According to lab measurements, Na2S (for Na-S) has a bond length of 2.83 Å.
In the laboratory, ScB2 (P6/mmm, AlB2 type, for B-B) shows a bond length of 1.816 Å.
In the laboratory, PrSr2Mn2O7 (polycrystal, apical Mn-O(1), shared between layers, for Mn-O, 298 K) shows a bond length of 1.927 Å.
According to lab measurements, K1.32ZrSi3O9(H2O)1.5(H3O)0.69 (R32, hilairite type, K-exchanged hilairite, 90 C exchange, for Zr-O, 298 K) has a bond length of 2.114 Å.
According to lab measurements, GdOBr (to four Br in same layer, for Gd-Br) has a bond length of 3.2 Å.
According to lab measurements, Ca3Si2O7 (P21/c, rankinite, average over CaO7 polyhedron, Ca1 site, for Ca-O) has a bond length of 2.425 Å.
According to lab measurements, SnO2 (P42/mnm, rutile, four shorter bonds of six, for Sn-O) has a bond length of 2.05 Å.
According to lab measurements, CaAs2O6 (P312, powder, PbSb2O6 type, for Ca-O) has a bond length of 2.3 Å.
According to lab measurements, Bi2Te3 (for Bi-Te) has a bond length of 3.06 Å.
According to lab measurements, ICl2SbCl6 (within ICl2 cation, shorter of two bonds, for I-Cl) has a bond length of 2.29 Å.
In the laboratory, SiO2 (tridymite, for Si-O) shows a bond length of 1.61 Å.
According to lab measurements, Mg2SiO4 (Imma, beta (modified spinel), mean, M2 octahedron, for Mg-O) has a bond length of 2.084 Å.